According to lab measurements, RbTaO3 (approximate) has a ferroelectric Curie temperature of 245 °C.
According to lab measurements, Pb0.72La0.28TiO3 (perovskite, 28% La, nominal formula) has a ferroelectric Curie temperature of -25 °C.
In the laboratory, PbTiO3 (P4mm, tetragonal perovskite) shows a ferroelectric Curie temperature of 493 °C.
In the laboratory, Pb(Sc0.5Ta0.5)O3 shows a ferroelectric Curie temperature of 26 °C.
According to lab measurements, Ba0.9Bi0.05Na0.05TiO3 (ceramic, tetragonal perovskite) has a ferroelectric Curie temperature of 200 °C.
According to lab measurements, Pb0.85Sr0.15Zr0.53Ti0.47O3 (ceramic) has a ferroelectric Curie temperature of 265 °C.
According to lab measurements, PbTiO3 (doped with 57Fe) has a ferroelectric Curie temperature of 480 °C.
According to lab measurements, Bi3.5Nd0.5Ti3O12 (ceramic, sintered at 1000 C) has a ferroelectric Curie temperature of 610 °C.